Measured properties

In the laboratory, GeP (I4mm, tetragonal high-pressure phase (distorted NaCl), quenched, X-ray density) shows a density of 4.9 g/cm³.